Experimental results

Measurements on Rh (pure, 83.15 K) yield a thermal conductivity of 213 W/(m K).

Measurements on TlCl (311 K) yield a thermal conductivity of 0.8 W/(m K).